[experimental] InP (for In): diffusion prefactor D0 = 100000 cm²/s
[experimental] SiO2 (amorphous, fused silica, 18O tracer, uptake from O2 gas, for O, 1173 to 1523 K): diffusion prefactor D0 = 4.3e-06 cm²/s
[experimental] Ag (for Ar, 873 to 1073 K): diffusion prefactor D0 = 0.12 cm²/s
[experimental] Pd0.8Ni0.2 (for T): diffusion prefactor D0 = 0.0034 cm²/s
[experimental] Co (for Co, 944 to 1743 K): diffusion prefactor D0 = 2.5 cm²/s
[experimental] InSb (surface vacancy-controlled, for Cu): diffusion prefactor D0 = 0.0009 cm²/s
[experimental] W (N2 pressure 0-300 torr, for N, 1673 to 2473 K): diffusion prefactor D0 = 0.0024 cm²/s
[experimental] InP (F-43m, zincblende, for Cd): diffusion prefactor D0 = 1.8 cm²/s
[experimental] Au (for H, 773 to 1213 K): diffusion prefactor D0 = 0.00056 cm²/s
[experimental] CaMgSi2O6 (diopside, 85Sr tracer, for Sr, along c, 1373 to 1573 K): diffusion prefactor D0 = 54 cm²/s
[experimental] Au (fcc, dilute limit, for H): diffusion prefactor D0 = 0.001 cm²/s
[experimental] W (for Re, 2110 to 2900 K): diffusion prefactor D0 = 4 cm²/s